Laboratory data

compound, source, unit cell
CaSnO3 (perovskite), lab-measured, a = 3.92 Å
ZnAl2Te4 (chalcopyrite type), lab-measured, c = 12.03 Å
SmNi2B2 (298 K), lab-measured, "a = 8.478 Å, b = 5.354 Å, c = 6.902 Å"
PbGa2S4 (orthorhombic), lab-measured, b = 20.64 Å
SrB6 (cubic), lab-measured, a = 4.193 Å
"CaGa2 (P6/mmm, AlB2 type)", lab-measured, "a = 4.314 Å, c = 4.314 Å"
"CuAl6(PO4)4(OH)8(H2O)4 (turquois, 298 K)", lab-measured, "a = 7.424 Å, b = 7.629 Å, c = 9.91 Å"
"GdInAu (P-62m, powder, Fe2P type)", lab-measured, a = 7.693 Å